Values from experiment

FeCl3 (trigonal) by measurement -> heat of fusion 43.1 kJ/mol
AuSn by measurement -> heat of fusion 25.82 kJ/mol
Na3Sb by measurement -> heat of fusion 77 kJ/mol
V (bcc, recommended value) by measurement -> heat of fusion 21 kJ/mol
I2 by measurement -> heat of fusion 15.517 kJ/mol
PbCl2 by measurement -> heat of fusion 23.6 kJ/mol
KCN (P213, cubic) by measurement -> heat of fusion 14.6 kJ/mol
Ca by measurement -> heat of fusion 8.539 kJ/mol
P (white (P4)) by measurement -> heat of fusion 0.659 kJ/mol
PH3 by measurement -> heat of fusion 1.1 kJ/mol
TiO2 by measurement -> heat of fusion 66.944 kJ/mol
Am by measurement -> heat of fusion 14.4 kJ/mol
P4O6 by measurement -> heat of fusion 14.23 kJ/mol
AgBr by measurement -> heat of fusion 8.5 kJ/mol
K2S by measurement -> heat of fusion 16 kJ/mol
TiO2 (P42/mnm, rutile) by measurement -> heat of fusion 57.99 kJ/mol